Reported measurements

| composition | Pockels coefficient [pm/V], experimental |
|---|---|
| LiNbO3 (at 633 nm, r51 (r311), unclamped, about 10 kHz) | 32.6 |
| LiNbO3 (at 633 nm, r22 unclamped, absolute value, congruent, doped 1 mol% ZrO2, 298 K) | 6 |
| BaTiO3 (at 633 nm, r33, unclamped, absolute value, ferroelectric 4mm phase) | 103 |
| ZnO (P63mc, at 630 nm, wurtzite, r33, clamped, opposite sign to r13) | 2.6 |
| CdS (at 10600 nm, hexagonal, r_c = r33 - (n1/n3)^3 r13, unclamped, 50 Hz to 10 kHz) | 5.5 |
| BaTiO3 (at 633 nm, tetragonal, r13, clamped, 296 K) | 10.2 |
| Tl2Mn2(SO4)3 (langbeinite, r41, unclamped, 453 to 642 nm) | 2.1 |
| BaTiO3 (r51 = r42, unclamped) | 1700 |
| LiNbO3 (at 780 nm, r33, congruent, as-grown, 298 K) | 34 |
| LiTaO3 (effective r_c = r33 - (no/ne)^3 r13) | 22 |
| BeO (at 633 nm, r51, unclamped) | 1.33 |
| CdS (at 589 nm, hexagonal 6mm, effective rc, unclamped) | 4 |
| GaP (at 1150 nm, zincblende, r41, unclamped) | -1.1 |
| KH2PO4 (r63, unclamped) | 10.5 |
| NH4H2PO4 (at 546 nm, r63, unclamped) | -8.5 |
| K2Mn2(SO4)3 (langbeinite, r41, unclamped, 453 to 642 nm) | 2 |
| KNbO3 (at 632.8 nm, r131, clamped) | 27.8 |
| CdTe (r41 = r52 = r63) | 6.8 |
| BaB2O4 (at 633 nm, β, r51, unclamped) | 1.7 |
| HgS (cinnabar, r11) | 3.1 |
| LiNbO3 (R3c, effective rc = (ne/no)^3 r33 - r13, unclamped, light along x2) | 17 |
| ZnTe (at 3410 nm, r41) | 4.2 |
| Sr0.6Ba0.4Nb2O6 (P4bm, tetragonal tungsten bronze, r13) | 47 |
| GaAs (F-43m, at 3390 nm, zincblende, r41) | 1.6 |
| NaClO3 (at 400 nm, r41, unclamped) | 0.36 |
| LiTaO3 (R3c, at 633 nm, lithium niobate type, effective rc = r33-(no/ne)^3 r13, clamped) | 24 |
| Ba2NaNb5O15 | 56 |
| NH4H2PO4 (at 656 nm, r63, unclamped) | -8.5 |
| CdS (at 633 nm, hexagonal (6mm), r51) | 1.6 |
| LiTaO3 (at 632.8 nm, 3m, r33, unclamped, near-stoichiometric Li/Ta=0.992) | 34.3 |
| Ba2NaNb5O15 (at 633 nm, mm2, r13) | 15 |
| LiIO3 (at 633 nm, r41, clamped) | 1.4 |